Measured properties

Researchers measured BaCO3 and found that its density is 4.28 g/cm³.

When Ga2S is measured, the density is 4.2 g/cm³.

Researchers measured W2B5 (P63/mmc, D8h, calculated from lattice constants) and found that its density is 13.1 g/cm³.

Researchers measured Se (amorphous, 293 K) and found that its density is 4.26 g/cm³.

Researchers measured Sn (grey, diamond) and found that its density is 5.76 g/cm³.

When Nb (Im-3m, bcc, 293 K) is measured, the density is 8.66 g/cm³.

Researchers measured TmBr3 and found that its density is 5.02 g/cm³.

When BaFe12O19 (powder, hexagonal) is measured, the density is 5.3 g/cm³.

Researchers measured PbSiO3 (alamosite) and found that its density is 6.5 g/cm³.

Researchers measured Cu2Cl(OH)3 (atacamite, specific gravity, rounded) and found that its density is 3.8 g/cm³.

When CdSb6S8I4 (triclinic, calculated from X-ray cell) is measured, the density is 4.86 g/cm³.

When MgO (ceramic, typical dense refractory, porosity 0-5%) is measured, the density is 3.58 g/cm³.

Researchers measured B6O (R-3m, powder, B4C type, calculated from cell for B12O2) and found that its density is 2.65 g/cm³.

Researchers measured Ce (from melt electrolysis, 288 K) and found that its density is 6.77 g/cm³.

When CuHo3SnS7 (hexagonal, calculated from X-ray cell) is measured, the density is 6.01 g/cm³.

Researchers measured NaHSO4(H2O) (Cc, matteuccite, from X-ray cell) and found that its density is 2.108 g/cm³.